Researchers measured Al2O3 (ceramic, about 95% dense (3800 kg/m3), 293 K) and found that its Young's modulus is 350 GPa.
Researchers measured SiC (ceramic, hot-pressed) and found that its Young's modulus is 414 GPa.